Laboratory data

KIO4 (at 656 nm, tetragonal, in the basal plane) | measured | refractive index 1.6151
NaClO4 (at 589 nm, least principal value, 298 K) | measured | refractive index 1.4606
Ca5(PO4)3Cl (at 589 nm, chlorapatite, along c) | measured | refractive index 1.665
Be3Al2Si6O18 (at 589 nm, beryl, natural crystal, along c) | measured | refractive index 1.5674
Ni3(AsO4)2(H2O)8 (at 589 nm, middle principal value) | measured | refractive index 1.658
Xe (solid, 40 K) | measured | refractive index 1.49
CaSO4 (Cmcm, at 486 nm, anhydrite, Fraunhofer F line, least principal value, 291 K) | measured | refractive index 1.5752
KFe(SO4)2 (at 589 nm, yavapaiite, least principal value) | measured | refractive index 1.593
Al2O3 (film, laser CVD film deposited at 350 C) | measured | refractive index 1.63
NaAlSi3O8 (at 589 nm, analbite (high-temperature albite), crystals grown at refractory/glass reaction zone, greatest principal value) | measured | refractive index 1.534
SiC (α, in the basal plane) | measured | refractive index 2.65
Al2O3 (at 589 nm, sapphire, synthetic, least principal value) | measured | refractive index 1.76
SiC (R3m, at 616 nm, 15R, in the basal plane) | measured | refractive index 2.6429
BeAl2O4 (Pnma, at 589 nm, chrysoberyl, greatest principal value) | measured | refractive index 1.755
BaCl2 (at 589 nm, α, monoclinic, middle principal value) | measured | refractive index 1.7367
Al2O3 (at 694.3 nm, corundum (ruby), ruby, 0.05 wt% chromium oxide doping, in the basal plane, 298 K) | measured | refractive index 1.763
Mg3(PO4)2 (P21/c, at 589 nm, farringtonite, greatest principal value) | measured | refractive index 1.559
CaMgSiO4 (at 589 nm, monticellite (olivine type)) | measured | refractive index 1.649
SrAl2Si2O8 (at 589 nm, middle principal value) | measured | refractive index 1.582
SiO2 (at 4000 nm, quartz, along c, 295 K) | measured | refractive index 1.474
LiNbO3 (point group 3m, in the basal plane) | measured | refractive index 2.286
Al4C3 (film, at 700 nm) | measured | refractive index 2.75
BeAl2O4 (at 589 nm, chrysoberyl, yellow gem, middle principal value) | measured | refractive index 1.747
Si (infrared, 298 K) | measured | refractive index 3.43
KBr (at 656 nm, 293 K) | measured | refractive index 1.5552
KI (average index) | measured | refractive index 1.673
Pd (film, at 1100 nm, typical value for PVD metal) | measured | refractive index 3.09
Tl3AsSe3 (in the basal plane) | measured | refractive index 3.38
NaFePO4 (Pnma, at 589 nm, marićite, middle principal value) | measured | refractive index 1.695
PbSO4 (at 690.7 nm, anglesite, greatest principal value, 291 K) | measured | refractive index 1.8835
Hg(CN)2 (at 589 nm, middle principal value) | measured | refractive index 1.645
NaCl (Fm-3m, at 1555.14 nm, rock salt, in air) | measured | refractive index 1.5282